Laboratory data

Experiment gives Gd3Ga5O12 (garnet, bulk density, 298 K) a density of 7.085 g/cm³.
Experiment gives FeO(OH) (goethite, natural mineral, specific gravity) a density of 4.3 g/cm³.
Experiments find that Zr (α) has a density of 6.5 g/cm³.
Experiments find that Mg(BrO3)2(H2O)6 has a density of 2.289 g/cm³.